[experimental] Ga2O3 (298 K): standard entropy = 84.97 J/(mol K)
[experimental] Th (α, cubic): standard entropy = 53 J/(mol K)
[experimental] P (α, white, 298 K): standard entropy = 41.05 J/(mol K)
[experimental] Cu3BiSe3 (298 K): standard entropy = 315 J/(mol K)
[experimental] TiH2 (I4/mmm, 298.15 K): standard entropy = 29.7 J/(mol K)
[experimental] Au (298 K): standard entropy = 47.32 J/(mol K)
[experimental] Al(OH)3 (298 K): standard entropy = 71 J/(mol K)
[experimental] VBr3 (298 K): standard entropy = 142.4 J/(mol K)
[experimental] TaFe2 (hexagonal, 298 K): standard entropy = 106.7 J/(mol K)
[experimental] Pb3O4 (minium, 298 K): standard entropy = 211.3 J/(mol K)
[experimental] Mg7Si8O22(OH)2 (anthophyllite, 298.15 K): standard entropy = 534.5 J/(mol K)
[experimental] GeO (298 K): standard entropy = 52.34 J/(mol K)